formula, source, unit cell
"In1.9Co0.1O3 (film, bixbyite, 5 at% Co target, grown on sapphire at 400 C in vacuum)", measured, a = 10.197 Å
Ba2TiO4 (β-K2SO4 type), measured, "a = 6.12 Å, b = 7.7 Å, c = 10.5 Å"